Reported measurements

Q: What Curie temperature has been measured for Mn3GaC (Pm-3m, cubic perovskite type, ferromagnetic phase, antiferromagnetic below 165 K)?
A: 255 K.

Q: What Curie temperature has been measured for MnCr2O4 (Fd-3m, spinel)?
A: 43 K.

Task: give the experimental result for Sm2Co7B3 (P6/mmm).
Answer: Curie temperature 400 K

Q: What Curie temperature has been measured for Eu2SiO4 (monoclinic)?
A: 5.4 K.

Task: give the experimental result for La0.67Ba0.22Sr0.11Mn0.9Ti0.1O3.
Answer: Curie temperature 267 K

Q: What Curie temperature has been measured for Mg0.52Mn0.51Fe1.97O4.001?
A: 621 K.

Task: give the experimental result for La2CuRuO6 (P21/c).
Answer: Curie temperature 16 K

Task: give the experimental result for Ga0.91Mn0.09As (F-43m, film, zincblende, after annealing).
Answer: Curie temperature 185 K

Q: What Curie temperature has been measured for Ni?
A: 628.3 K.

Q: What Curie temperature has been measured for YTiO3 (ferromagnetic)?
A: 29 K.

Task: give the experimental result for Np2PdGa3.
Answer: Curie temperature 62.5 K

Task: give the experimental result for MnFeP0.5As0.5.
Answer: Curie temperature 280 K